Reported measurements

Q: What linear thermal expansion coefficient has been measured for Si (film, polysilicon film, approximate)?
A: 2.8 10⁻⁶/K.

Q: What linear thermal expansion coefficient has been measured for Mg (room temperature or 0-100 C mean)?
A: 26 10⁻⁶/K.

Q: What linear thermal expansion coefficient has been measured for YAlO3 (orthorhombic perovskite, along a)?
A: 4.2 10⁻⁶/K.

Q: What linear thermal expansion coefficient has been measured for PbWO4 (I41/a, PbWO4-I, scheelite type, along c, 200 to 300 K)?
A: 26 10⁻⁶/K.

Task: give the experimental result for Si3N4 (whiskers).
Answer: linear thermal expansion coefficient 3 10⁻⁶/K

Task: give the experimental result for SiO2 (amorphous, fused silica, Corning 7940, 278 to 308 K).
Answer: linear thermal expansion coefficient 0.52 10⁻⁶/K

Task: give the experimental result for Gd (polycrystal, 800 K).
Answer: linear thermal expansion coefficient 9.2 10⁻⁶/K

Task: give the experimental result for Fe (373 K).
Answer: linear thermal expansion coefficient 13 10⁻⁶/K